Experimental results

- DyNi2Ge2: Néel temperature (experimental) 11 K
- FeS (NiAs type): Néel temperature (experimental) 600 K